Reported measurements

According to lab measurements, SiO2 (amorphous, vitreous silica, molecular diffusion, D = D'T exp(-Q/RT), for N2) has an activation energy of diffusion of 110 kJ/mol.

According to lab measurements, Ce0.8Y0.2O1.90 (Fm-3m, fluorite, for O) has an activation energy of diffusion of 77 kJ/mol.

In the laboratory, NiAl (self-diffusion, Ni-50Al, for Ni) shows an activation energy of diffusion of 305 kJ/mol.

In the laboratory, Fe2O3 (R-3c, hematite, 4He, natural, radius 200 um, for He) shows an activation energy of diffusion of 144 kJ/mol.

According to lab measurements, Co0.9Mn0.1 (interdiffusion, for Co-Mn, 1133 to 1423 K) has an activation energy of diffusion of 284.2 kJ/mol.

According to lab measurements, V (for V, 997 to 1815 K) has an activation energy of diffusion of 334.68 kJ/mol.

In the laboratory, Cd (hexagonal, for Cd, along c) shows an activation energy of diffusion of 77.9 kJ/mol.

According to lab measurements, Fe (Im-3m, α, average of literature values, for C) has an activation energy of diffusion of 81.3 kJ/mol.

In the laboratory, Ag (for Ag, 773 to 1173 K) shows an activation energy of diffusion of 192.4 kJ/mol.

According to lab measurements, Fe (Im-3m, polycrystal, α, for Cr, 1070 to 1150 K) has an activation energy of diffusion of 250.8 kJ/mol.

In the laboratory, ZnO (for Zn, 1173 to 1473 K) shows an activation energy of diffusion of 305.64 kJ/mol.

In the laboratory, Ti (chemical diffusion, limit of 0% Mo, for Mo, 1483 to 1873 K) shows an activation energy of diffusion of 196.9 kJ/mol.